Measured properties

Measurements on CdS (P63mc, wurtzite) yield a piezoelectric coefficient e33 of 0.49 C/m².
Measurements on Li2B4O7 (298 K) yield a piezoelectric coefficient e33 of 0.91 C/m².